Laboratory data

Task: give the experimental result for Ca(OH)2.
Answer: melting point 835 °C

Q: What melting point has been measured for CrSb (hexagonal)?
A: 1110 °C.